{"formula": "NiAs2 (h, for As-As, 298 K)", "source": "measured", "bond length [Å]": 2.464}
{"formula": "Mg28Ge10O48 (Pbam, Mg(3)-O(9), for Mg-O)", "source": "measured", "bond length [Å]": 2.031}
{"formula": "(NH4)3F(MoO(O2)F4) (Pbca, peroxo oxygen, for Mo-O)", "source": "measured", "bond length [Å]": 1.91}
{"formula": "FeS (low-temperature distorted NiAs type, within triangular Fe cluster in basal plane, below clustering transition, for Fe-Fe, in the basal plane)", "source": "measured", "bond length [Å]": 3}
{"formula": "CrF2 (distorted rutile type, four short bonds of distorted octahedron, for Cr-F)", "source": "measured", "bond length [Å]": 2}
{"formula": "Rb3IrBr6 (for Ir-Br)", "source": "measured", "bond length [Å]": 2.508}
{"formula": "YCl3 (for Y-Cl)", "source": "measured", "bond length [Å]": 2.632}
{"formula": "U3O8 (U3O8 type, shorter of two listed distances, for U-O)", "source": "measured", "bond length [Å]": 2.06}
{"formula": "TlMnF4 (long equatorial bond, Jahn-Teller elongated, for Mn-F)", "source": "measured", "bond length [Å]": 2.15}
{"formula": "Dy14C4O2I24 (P-1, C2 dumbbell inside Dy octahedron, for C-C)", "source": "measured", "bond length [Å]": 1.4106}
{"formula": "Mg3(PO4)2 (grand mean over phosphate tetrahedra, for P-O)", "source": "measured", "bond length [Å]": 1.527}
{"formula": "Ba0.975La0.01667TiO3 (Ba-O1 bond, for Ba-O)", "source": "measured", "bond length [Å]": 2.824}